Experimental results

As measured, TiN (for N, 1123 K) is found to have a diffusion coefficient of 3.95e-13 cm²/s.
As measured, Pu (chemical diffusion, 0.01 at.% Mg, for Mg, 748 K) is found to have a diffusion coefficient of 2.5e-10 cm²/s.